Reported measurements

As measured, Co0.0074Mg0.75Mn0.53Fe1.71O3.9674 (Fd-3m, spinel, K1, 293 K) is found to have a magnetic anisotropy constant of -0.004 MJ/m³. As measured, MnAs (uniaxial K1, hard axis parallel to c) is found to have a magnetic anisotropy constant of -0.575 MJ/m³. As measured, Fe (Im-3m, bcc) is found to have a magnetic anisotropy constant of 0.046 MJ/m³. Ni50.6Mn28.0Ga21.5 (martensite) was studied experimentally, and its magnetic anisotropy constant equals 0.145 MJ/m³.